Laboratory data

Researchers measured SrO and found that its band gap is 6.3 eV.
When Eu2O3 is measured, the band gap is 4.3 eV.